[experimental] Fe0.77Co0.23Si: effective paramagnetic moment = 1.13 μB
[experimental] UPS (P4/nmm, PbFCl type, for U): effective paramagnetic moment = 3.1 μB